Reported measurements

formula, source, Grüneisen parameter
Sb, experimental, 0.86
AgBr, experimental, 2.28
"CoO (Fm-3m, rock salt, 300 K)", experimental, 2.195
"(Mg0.4Fe0.6)2SiO4 (spinel, thermodynamic, from measured Cp)", experimental, 1.23
"Zr0.91Y0.18O2.09 (Fm-3m, cubic fluorite, 293 K)", experimental, 1.7
Ni (298 K), experimental, 1.9
"PbI2 (P-3m1, CdI2 type, using Hill average bulk modulus)", experimental, 1.524
Rb (bcc), experimental, 1.4
"NaCl (polycrystal, low-temperature limit)", experimental, 0.93
"I (orthorhombic, 298 K)", experimental, 2.07
RbCl, experimental, 1.44
"Al2O3 (α, 293 K)", experimental, 1.31
"ZnS (F-43m, zincblende, high-temperature limit, 1000 K)", experimental, 0.95
"Ca3Al2(SiO4)3 (grossular garnet, 1000 K)", experimental, 1.18
"LiCl (Fm-3m, NaCl structure, thermodynamic, low temperature)", experimental, 0.9
"MgO (periclase, 1000 K)", experimental, 1.54